Laboratory data

## Sb (293 K)
Experimental results
resistivity: 37 μΩ cm

## Fe84P15Co1 (film, electrodeposited film)
Experimental results
resistivity: 70 μΩ cm

## Cu (polycrystal, electrodeposited, fluoborate bath, after annealing)
Experimental results
resistivity: 1.7 μΩ cm

## Sb (293 K)
Experimental results
resistivity: 40 μΩ cm